Experimental results

W (bcc, heat of sublimation) by measurement -> cohesive energy 8.8 eV per atom
In2S3 by measurement -> cohesive energy 3.45 eV per atom
I2 (atomisation enthalpy at 298 K, 298 K) by measurement -> cohesive energy 1.105 eV per atom
Cr (heat of sublimation) by measurement -> cohesive energy 4.11 eV per atom
GeO2 (tetragonal, 0 K) by measurement -> cohesive energy 4.9919 eV per atom
IrS2 by measurement -> cohesive energy 4.77 eV per atom
Mg (standard sublimation enthalpy) by measurement -> cohesive energy 1.52 eV per atom
V (Im-3m, bcc) by measurement -> cohesive energy 5.31 eV per atom
W (heat of sublimation at 298 K, 298 K) by measurement -> cohesive energy 8.8 eV per atom
Ba (heat of atomization) by measurement -> cohesive energy 1.89 eV per atom
Pd (standard enthalpy of sublimation) by measurement -> cohesive energy 3.908 eV per atom
V (heat of sublimation at 298 K, 298 K) by measurement -> cohesive energy 5.34 eV per atom